Reported measurements

[measured] K6Sm4(SO4)9(H2O)8 (C2/c, at 591 nm, monoclinic, middle principal value, 298 K): refractive index = 1.558
[measured] CaV2O6(H2O)4 (P-1, at 589 nm, rossite, synthetic, greatest principal value): refractive index = 1.84
[measured] KAlSi3O8 (at 589 nm, microcline, greatest principal value): refractive index = 1.5263
[measured] Ag2S2O6(H2O)2 (at 589 nm, orthorhombic): refractive index = 1.66
[measured] BaB2O4 (β, typical value, in the basal plane): refractive index = 1.67
[measured] MnO2 (at 589 nm): refractive index = 2.25
[measured] Nd2(SO4)3(H2O)8 (monoclinic, single value listed): refractive index = 1.541
[measured] Al2Si2O5(OH)4 (at 589 nm, kaolinite): refractive index = 1.563
[measured] W (at 563.6 nm): refractive index = 3.49
[measured] FeCO3 (at 589 nm, in the basal plane): refractive index = 1.875
[measured] Sb2O3 (cubic): refractive index = 2.08
[measured] BeAlSiO4(OH) (at 589 nm, euclase, middle principal value): refractive index = 1.656
[measured] As2S3 (amorphous, at 560 nm, glass): refractive index = 2.6869
[measured] SbSI (at 633 nm, I (paraelectric), along c, 295 K): refractive index = 4.55
[measured] (Pb3MgNb2O9)0.20667(PbTiO3)0.38 (at 546.1 nm, in the basal plane, 298 K): refractive index = 2.674
[measured] LiAlSi2O6 (C2/c, at 589 nm, spodumene, middle principal value): refractive index = 1.66